Measured properties

Experiment gives La (298 K) a heat capacity of 28 J/(mol K).
Experiment gives Sn (Fd-3m, grey tin, 273 to 288 K) a heat capacity of 25 J/(mol K).
Experiment gives Ca (Fm-3m, face centered cubic, 298 K) a heat capacity of 25 J/(mol K).
Experiment gives ZrC (zone-refined, 11.20 wt% C, 301.41 K) a heat capacity of 38 J/(mol K).
Experiment gives Mn (alpha, 298 K) a heat capacity of 26 J/(mol K).
Experiments find that Bi (mean specific heat) has a heat capacity of 27 J/(mol K).
Experiment gives Ge (historical 1886 measurement) a heat capacity of 22 J/(mol K).
Experiments find that U3Sb4 (298.15 K) has a heat capacity of 188 J/(mol K).